{"formula": "GaN (P63mc, at 100000 nm, wurtzite)", "source": "experimental", "refractive index": 3}
{"formula": "MgF2 (at 60 nm, in the basal plane)", "source": "experimental", "refractive index": 1.003}
{"formula": "CuSO4(H2O)5 (at 589 nm, chalcanthite, middle principal value)", "source": "experimental", "refractive index": 1.537}
{"formula": "Ca4Si2O7F2 (at 589 nm, cuspidine, least principal value)", "source": "experimental", "refractive index": 1.592}
{"formula": "Ca2Mg5Si8O22(OH)2 (at 589 nm, tremolite)", "source": "experimental", "refractive index": 1.62}
{"formula": "GaSb (long-wavelength limit, n infinity)", "source": "experimental", "refractive index": 3.74}
{"formula": "Al5.03Ge0.97Pb0.15Nd0.06O9.71 (P21212, at 589.3 nm, mullite, least principal value)", "source": "experimental", "refractive index": 1.7169}
{"formula": "PbFCl (at 589 nm, along c)", "source": "experimental", "refractive index": 2.006}